Experimental results

- InSb: formation enthalpy (measured) -33.4 kJ/mol
- Mo3Ge: formation enthalpy (measured) -21 kJ/mol
- CoCl2 (298 K): formation enthalpy (measured) -325.2 kJ/mol
- BaI2(H2O)2 (298 K): formation enthalpy (measured) -1218 kJ/mol
- NaClO4 (298 K): formation enthalpy (measured) -386 kJ/mol
- ZrH2 (298 K): formation enthalpy (measured) -164 kJ/mol
- LiBO2 (monoclinic): formation enthalpy (measured) -1018 kJ/mol
- NiBr2 (298.15 K): formation enthalpy (measured) -212.1 kJ/mol